{"formula": "ClF3 (solid)", "source": "lab-measured", "heat of fusion [kJ/mol]": 7.6}
{"formula": "Hg (solid)", "source": "lab-measured", "heat of fusion [kJ/mol]": 2.33}
{"formula": "U (γ, bcc)", "source": "lab-measured", "heat of fusion [kJ/mol]": 9.142}
{"formula": "CsI", "source": "lab-measured", "heat of fusion [kJ/mol]": 23.59}
{"formula": "I2", "source": "lab-measured", "heat of fusion [kJ/mol]": 16}
{"formula": "Ge (Fd-3m, diamond-type)", "source": "lab-measured", "heat of fusion [kJ/mol]": 35}
{"formula": "SO3 (β)", "source": "lab-measured", "heat of fusion [kJ/mol]": 12.09}
{"formula": "Cu", "source": "lab-measured", "heat of fusion [kJ/mol]": 13.27}
{"formula": "Ho", "source": "lab-measured", "heat of fusion [kJ/mol]": 11.76}
{"formula": "Rb (internal energy change at 1 bar)", "source": "lab-measured", "heat of fusion [kJ/mol]": 2.148}
{"formula": "Hg (solid)", "source": "lab-measured", "heat of fusion [kJ/mol]": 2.34}
{"formula": "Mn2SiO4 (tephroite)", "source": "lab-measured", "heat of fusion [kJ/mol]": 89.66}